Laboratory data

Q: What breakdown field has been measured for Ta2O5 (film, 1 um thick sputtered film, Al electrodes)?
A: 3 MV/cm.

Q: What breakdown field has been measured for SiO2 (amorphous, film, approximate, gate dielectric on SiC)?
A: 10 MV/cm.